Measured properties

compound	unit cell (experimental)
K3H(SO4)2 (deuterated, D in place of H)	a = 9.787 Å, b = 5.682 Å, c = 14.697 Å
CrY2S4 (orthorhombic, cell with halved c)	b = 12.53 Å
Pr2PbS4 (cubic)	a = 8.651 Å
Sb2FeO4 (P42/mbc, Pb3O4 type)	a = 8.592 Å, c = 5.905 Å
La3B2N4 (orthorhombic)	c = 10.972 Å
CrS (P63/mmc, NiAs type)	a = 3.455 Å, c = 5.766 Å
K1.2Fe2F6 (orthorhombic tetragonal-tungsten-bronze type)	a = 12.75 Å, b = 12.637 Å, c = 3.986 Å
Na2Ca2(CO3)3 (shortite)	a = 4.961 Å, b = 11.03 Å, c = 7.12 Å
CsPdScF6 (Fd-3m, RbNiCrF6 type)	a = 10.82 Å
CeSi2 (I41/amd, ThSi2 type)	c = 13.848 Å
NaMg3Cr5Fe(BO3)3Si6O18(OH)4 (R3m, chromdravite)	a = 16.11 Å, c = 7.27 Å
K2SiF6 (P63mc, hexagonal)	a = 5.67 Å, c = 9.24 Å
Cs4Th(NCS)8(H2O)2 (monoclinic)	c = 16.22 Å
NdRh2Sn4	a = 18.535 Å, b = 4.463 Å, c = 7.229 Å
TaSe2 (P-3m1, CdI2 type)	a = 3.48 Å
Ca3Ge(OH)6(SO4)2(H2O)3 (schaurteite)	a = 8.525 Å, c = 10.803 Å
BaMnSnS4 (orthorhombic)	c = 12.951 Å
UPt3 (hexagonal)	a = 5.764 Å, c = 4.899 Å
NiO (cubic)	a = 4.177 Å
XeFSb2F11 (monoclinic)	a = 8.07 Å, b = 9.55 Å, c = 7.33 Å
SrB6O10(H2O)2 (veatchite)	a = 20.81 Å, b = 11.74 Å
Ba3Ge3N6 (tetragonal)	a = 8.97 Å, c = 6.96 Å
KYb(PO3)4 (monoclinic)	a = 7.776 Å, b = 8.853 Å, c = 14.831 Å
MgFe2Ti3O10 (kennedyite)	a = 3.73 Å, b = 9.77 Å, c = 9.95 Å